## NdSb
Measured results
magnetic order: antiferromagnetic